Values from experiment

As measured, NaBrO3 is found to have an elastic constant C11 of 57.3 GPa.